Measured properties

SiO2 (amorphous, vitreous silica cooled from melt) | experimental | density 2.2 g/cm³
Cu3AsS3 (I-43m, approximate) | experimental | density 4.5 g/cm³
V5S8 (C2/m, F2/m setting) | experimental | density 3.9 g/cm³
K2ZnO2 (Ibam) | experimental | density 3.5 g/cm³
Pb8Cd(BO3)6 (R-3, X-ray density) | experimental | density 7.2 g/cm³
CaAl(PO4)(OH)2(H2O) (C2221, foggite, measured specific gravity) | experimental | density 2.8 g/cm³
LiKSO4 (hexagonal, 293 K) | experimental | density 2.4 g/cm³
Cu3YTe3 (P-3, trigonal, directly measured, not X-ray) | experimental | density 6.4 g/cm³
Be3Al2Si6O18 (P6/mcc, beryl, synthetic emerald) | experimental | density 2.6 g/cm³
KZr2(PO4)3 (R-3c) | experimental | density 3.2 g/cm³
Au (as cast, 293 K) | experimental | density 19 g/cm³
LaCl3 (hexagonal, 293 K) | experimental | density 3.8 g/cm³
Rb (listed as specific gravity, 293 K) | experimental | density 1.5 g/cm³
(ZrO2)0.92(Y2O3)0.08 | experimental | density 6 g/cm³
H3PO4 (78 K) | experimental | density 2.1 g/cm³
IrTe3 (298 K) | experimental | density 9.5 g/cm³
Co(ClO4)2(H2O)6 | experimental | density 2.2 g/cm³
Al2SiO5 (sillimanite, specific gravity of natural mineral) | experimental | density 3.2 g/cm³
FeVO4 (P-1) | experimental | density 3.6 g/cm³
KMg(SO4)Cl(H2O)3 (kainite, specific gravity) | experimental | density 2.1 g/cm³
FeSiO3 (ferrosilite, orthorhombic pyroxene, 298 K) | experimental | density 4 g/cm³
CuPb(TeO3)2 (cubic, calculated from X-ray cell) | experimental | density 6.2 g/cm³
Ca75Al25 (amorphous) | experimental | density 1.8 g/cm³
PrSi | experimental | density 5.8 g/cm³